CaSO4 (anhydrite) | experimental | shear modulus 33.6 GPa
C (Fd-3m, diamond, Voigt average of single-crystal constants) | experimental | shear modulus 536 GPa
Sr (Fm-3m, α (A1), 298 K) | experimental | shear modulus 6.03 GPa
Ta8ZrC9 (about 92% dense, 298 K) | experimental | shear modulus 157.9 GPa
W (polycrystal, 293 K) | experimental | shear modulus 161 GPa
Pd | experimental | shear modulus 44 GPa
Ni | experimental | shear modulus 73.1 GPa
Y (hcp) | experimental | shear modulus 25.5 GPa
Sc17.125Zr17.125Nb17.125Ta17.125Rh15.75Pd15.75 (Pm-3m, CsCl type) | experimental | shear modulus 44.9 GPa
Al3BC3 (ceramic) | experimental | shear modulus 64 GPa
PbMoO4 | experimental | shear modulus 24 GPa
MgF2 (P42/mnm, polycrystal, rutile, 298 K) | experimental | shear modulus 55.06 GPa
Fe (293 K) | experimental | shear modulus 81.6 GPa
Nb4AlC3 (413 MAX phase, parallel to basal planes, in the basal plane) | experimental | shear modulus 149 GPa
Ti (β (bcc), average computed from measured single-crystal constants, 1273 K) | experimental | shear modulus 15.3 GPa
CaSO4 (anhydrite, isotropic polycrystalline average) | experimental | shear modulus 29.1 GPa
Sr5Al2Sb6 | experimental | shear modulus 18.9 GPa
B6O | experimental | shear modulus 204 GPa
ZnS (F-43m, zincblende) | experimental | shear modulus 31.2 GPa
Ba | experimental | shear modulus 4.8 GPa
BN (F-43m, zincblende) | experimental | shear modulus 375 GPa
Na (quasi-isotropic, 298 K) | experimental | shear modulus 1.74 GPa
Ti55C45 (polycrystal, hot-pressed, 822 nm grain size) | experimental | shear modulus 189 GPa
Cu (polycrystal, annealed wire, anisotropic, torsion) | experimental | shear modulus 40.18 GPa